The forbidden gap is 1.91 eV for GaAs0.6P0.4 and 0.2 eV for FeAs2.